Values from experiment

composition & method & formation enthalpy [kJ/mol] \\
\hline
SnCl2 (298 K) & experiment & -328 \\
Cd(OH)2 (trigonal) & experiment & -563 \\